{"formula": "NaAlSi2O6 (jadeite)", "source": "experimental", "transverse speed of sound [km/s]": 5.03}
{"formula": "MgO (Fm-3m, periclase, isotropic aggregate (VRH), 298 K)", "source": "experimental", "transverse speed of sound [km/s]": 6.05}
{"formula": "Fe (bcc, 298 K)", "source": "experimental", "transverse speed of sound [km/s]": 3.25}
{"formula": "CaCO3 (R-3c, calcite)", "source": "experimental", "transverse speed of sound [km/s]": 3.44}
{"formula": "GaAs (F-43m, zincblende, along [100], 300 K)", "source": "experimental", "transverse speed of sound [km/s]": 3.34}
{"formula": "CsI (Pm-3m, CsCl type, Hill average of single-crystal elastic constants, 286 K)", "source": "experimental", "transverse speed of sound [km/s]": 1.276}
{"formula": "CaMgSiO4 (monticellite)", "source": "experimental", "transverse speed of sound [km/s]": 3.96}
{"formula": "FeSiO3 (ferrosilite (pyroxene))", "source": "experimental", "transverse speed of sound [km/s]": 3.72}